Cu2Se by measurement -> cohesive energy 3.34 eV per atom
Er (heat of sublimation at 298 K, 298 K) by measurement -> cohesive energy 3.06 eV per atom
Au (heat of sublimation) by measurement -> cohesive energy 3.9 eV per atom
Li (0 K) by measurement -> cohesive energy 1.65 eV per atom